Values from experiment

Researchers measured PtCo (disordered fcc) and found that its saturation magnetisation is 0.87 T. Researchers measured Sm3Fe5O12 (Ia-3d, garnet, 293 K) and found that its saturation magnetisation is 0.16 T. When Mn0.58Zn0.42Fe2O4 (ceramic, saturation induction, sintered density 4.9 g/cm3) is measured, the saturation magnetisation is 0.45 T. When Co3Pt (hexagonal, 298 K) is measured, the saturation magnetisation is 1.38 T.